Measured properties

formula & method & refractive index \\
\hline
Al (at 563.5 nm) & experiment & 1.018 \\
Nd2O3 (film, at 550 nm) & experiment & 2 \\